Laboratory data

composition	unit cell (lab-measured)
CaSO4(H2O)2 (gypsum)	a = 5.678 Å, b = 15.2 Å, c = 6.52 Å
Mn4N0.7181 (Pm-3m, powder, ε, cubic perovskite type)	a = 3.818 Å
(NH4)2CuCl4(H2O)2 (H4_1 type)	a = 7.6 Å, c = 7.98 Å
NH4ClO4 (cubic, above 240 C)	a = 7.63 Å
KSn2Li3Si12O30 (P6/mcc, brannockite)	a = 10.01 Å, c = 14.25 Å
Fe2.96Mg0.04O4 (Fd-3m, spinel)	a = 8.398 Å
Ce7Ni2Si5	a = 23.31 Å, b = 4.299 Å, c = 13.9 Å
Ti2B5	a = 2.98 Å, c = 13.98 Å
AlB12 (α, tetragonal)	a = 10.16 Å, c = 14.28 Å
Mn(ClO4)2(H2O)6 (H4_11 (Mg(ClO4)2(H2O)6 type), pseudo-hexagonal cell)	a = 15.7 Å, c = 5.3 Å
Cr (polycrystal, sintered electrolytic Cr, 333.15 K)	a = 2.886 Å
Pt5Zn21 (γ1, γ-brass, low-temperature phase)	a = 18.116 Å